Measured properties

According to lab measurements, SiO2 (α-quartz, unit-cell expansion, mean over range, 297 to 673 K) has a volume thermal expansion coefficient of 40 10⁻⁶/K.

In the laboratory, In (solid at the melting point) shows a volume thermal expansion coefficient of 125 10⁻⁶/K.

According to lab measurements, Fe3O4 (Fd-3m, spinel, zero-pressure value from high-pressure/high-temperature data) has a volume thermal expansion coefficient of 39 10⁻⁶/K.

According to lab measurements, CuI (F-43m, zincblende, 300 K) has a volume thermal expansion coefficient of 49.69 10⁻⁶/K.

According to lab measurements, W (298 K) has a volume thermal expansion coefficient of 13.8 10⁻⁶/K.

According to lab measurements, NaF (mean over a range from 273 K) has a volume thermal expansion coefficient of 98 10⁻⁶/K.

According to lab measurements, TiO2 (P42/mnm, rutile, 298 to 1883 K) has a volume thermal expansion coefficient of 28.9 10⁻⁶/K.

According to lab measurements, Al (600 K) has a volume thermal expansion coefficient of 84.9 10⁻⁶/K.